Reported measurements

Experiment gives Ca6Al2(SO4)3(OH)12(H2O)26 (at 589 nm, ettringite, in the basal plane) a refractive index of 1.464.

Experiment gives Na2SbF5 (at 589 nm, least principal value) a refractive index of 1.435.

Experiment gives Rb2Zn(SO4)2(H2O)6 (at 589 nm, Tutton's salt, least principal value) a refractive index of 1.4833.

Experiment gives NaMnSi2O6 (C2/c, at 589 nm, namansilite (pyroxene), natural mineral, greatest principal value) a refractive index of 1.835.

Experiment gives MgFe2(PO4)2(OH)2(H2O)8 (P-1, at 589 nm, ushkovite, greatest principal value) a refractive index of 1.67.

Experiment gives Ca2SiO4 (at 589 nm, α, in the basal plane) a refractive index of 1.702.

Experiments find that Be3Al2Si6O18 (at 589 nm, beryl, natural emerald, Cr/V-bearing, in the basal plane) has a refractive index of 1.576.

Experiments find that Tl0.8K0.2Fe3(SO4)2(OH)6 (at 589 nm, dorallcharite, along c) has a refractive index of 1.768.

Experiments find that CaCO3 (R-3c, calcite, visible light, along c) has a refractive index of 1.48.

Experiment gives KAl11O17 (at 589 nm, beta alumina, along c) a refractive index of 1.64.

Experiment gives SiO2 (amorphous, film, at 632.8 nm, CVD from TEOS at 700 C) a refractive index of 1.46.

Experiments find that Zr0.7Y0.5Pr0.1O2.3 (Fm-3m, at 582 nm, cubic fluorite, as grown, before vacuum annealing) has a refractive index of 2.01.

Experiments find that KClO4 (at 486 nm, orthorhombic, least principal value) has a refractive index of 1.4774.

Experiments find that Y3Al5O12 (ceramic, at 590 nm) has a refractive index of 1.808.

Experiments find that AgGaS2 (at 1500 nm, along c, 293 K) has a refractive index of 2.3745.

Experiment gives SnSe2 (along c) a refractive index of 2.88.

Experiments find that Al3(OH)3(PO4)2(H2O)5 (at 589 nm, wavellite, greatest principal value) has a refractive index of 1.553.

Experiments find that MoO3(H2O)2 (P21/c, at 589 nm, sidwillite, least principal value) has a refractive index of 1.7.

Experiment gives Ca5(SiO4)2CO3 (P21/c, at 589 nm, paraspurrite, greatest principal value) a refractive index of 1.677.

Experiment gives Ta2O5 (amorphous, film, at 514.5 nm, thermally oxidised sputtered tantalum) a refractive index of 2.2423.

Experiments find that NaLiAl4Si2O10(OH)2 (at 589 nm, ephesite, greatest principal value) has a refractive index of 1.625.

Experiment gives NaBr (at 589.3 nm) a refractive index of 1.64.

Experiment gives Pb5(AsO4)3Cl (at 589 nm, mimetite, along c) a refractive index of 2.13.

Experiments find that CaWO4 (I41/a, scheelite) has a refractive index of 1.9368.

Experiments find that BaB2O4 (at 266 nm, β, in the basal plane) has a refractive index of 1.7618.

Experiment gives GaAs (amorphous, film, at 1000 nm, rf sputtered, unhydrogenated, Ga excess, approximate) a refractive index of 3.2.

Experiment gives MgSO4(H2O)2 (at 589 nm, middle principal value) a refractive index of 1.493.

Experiments find that SrSO4 (at 589 nm, least principal value, 298 K) has a refractive index of 1.622.

Experiment gives K2Mg(SO4)2(H2O)6 (at 486 nm, middle principal value) a refractive index of 1.4682.

Experiment gives TiO2 (film, at 450 nm, substrate at 400 C) a refractive index of 2.72.

Experiments find that SrAl3(PO4)(SO4)(OH)6 (R-3m, at 589 nm, svanbergite, in the basal plane) has a refractive index of 1.631.

Experiment gives K2(UO2)2V2O8(H2O)3 (at 589 nm, carnotite, greatest principal value) a refractive index of 1.92.